According to lab measurements, CdP4 (polycrystal, 2e+16 carriers per cm³, monoclinic, p-type, 300 K) has a Seebeck coefficient of 600 μV/K.
According to lab measurements, Ru (1500 K) has a Seebeck coefficient of -7.5 μV/K.
According to lab measurements, VSi2 has a Seebeck coefficient of 10.5 μV/K.
In the laboratory, Sc (1000 K) shows a Seebeck coefficient of -5.4 μV/K.
According to lab measurements, CoP3 (polycrystal, 2.7e+19 carriers per cm³, skutterudite, p-type, hot-pressed, 97.5% dense, 298 K) has a Seebeck coefficient of 30 μV/K.
In the laboratory, Sb2Te3 (R-3m, film, 7.7e+19 carriers per cm³, rhombohedral, p-type, stoichiometric polycrystalline film, 298 K) shows a Seebeck coefficient of 90 μV/K.
In the laboratory, Cu (473 K) shows a Seebeck coefficient of 2.77 μV/K.
According to lab measurements, Ru (older Pb reference scale, 80 K) has a Seebeck coefficient of 0.2 μV/K.